Values from experiment

Experiments find that ThAs2O7 (Pa-3, α, cubic) has a unit cell of a = 9.02 Å.
Experiments find that NdCo4B4 (298 K) has a unit cell of a = 7.06 Å.
Experiments find that UAlCo (P-62m, Fe2P type) has a unit cell of a = 6.677 Å.
Experiments find that Nb (Im-3m, bcc, 298 K) has a unit cell of a = 3.307 Å.
Experiment gives Mn6Si (R-3) a unit cell of a = 10.895 Å, c = 19.207 Å.
Experiments find that Ni2P (P-62m, Fe2P type) has a unit cell of a = 5.853 Å.
Experiment gives Al13Co4 (τ2-Al13Co4) a unit cell of a = 39.9 Å, b = 8.1 Å, c = 32.2 Å.
Experiments find that WOCl4 (I4, body-centered tetragonal) has a unit cell of a = 8.48 Å, c = 3.99 Å.
Experiment gives BaSi2O4(OH)2(H2O)2 (krauskopfite) a unit cell of a = 8.46 Å, b = 10.622 Å, c = 7.837 Å.
Experiment gives NH4Br (Fm-3m, rock-salt, high-temperature phase, above 137.8 C) a unit cell of a = 6.867 Å.
Experiment gives Na2NHSO3 a unit cell of a = 8.118 Å, b = 16.674 Å, c = 5.811 Å.
Experiments find that CrEr2S4 (orthorhombic, cell with halved c) has a unit cell of a = 12.46 Å, b = 12.46 Å, c = 3.74 Å.
Experiments find that Pd2Zr0.9Y0.1Al (polycrystal, Heusler) has a unit cell of a = 6.432 Å.
Experiment gives Ni (cF4, 298 K) a unit cell of a = 3.524 Å.
Experiment gives Gd6MnSi2S14 a unit cell of a = 9.95 Å, c = 5.64 Å.
Experiment gives MnWN2 (R3, powder, α) a unit cell of a = 2.914 Å, c = 16.562 Å.
Experiments find that C (hexagonal, 298 K) has a unit cell of a = 2.462 Å, c = 6.704 Å.
Experiment gives Zr0.97Nd0.0075Ce0.0225SiO3.99625 (I41/amd, ceramic, zircon) a unit cell of a = 6.602 Å, c = 5.979 Å.
Experiments find that Rb2Nb6TiO18 (P-3m1, powder) has a unit cell of a = 7.529 Å, c = 8.194 Å.
Experiments find that Li6Fe14(PO4)12(OH)12 (I41/amd, powder) has a unit cell of a = 5.211 Å, c = 12.914 Å.
Experiment gives CuFe2O4 (Fd-3m, powder, spinel) a unit cell of a = 8.369 Å.
Experiment gives LaBiSe3 (orthorhombic) a unit cell of a = 11.41 Å, b = 11.45 Å, c = 4.01 Å.
Experiment gives NbC (fcc, pyrolytic deposit) a unit cell of a = 4.46 Å.
Experiment gives PbS (Fm-3m, galena, 374 K) a unit cell of a = 5.945 Å.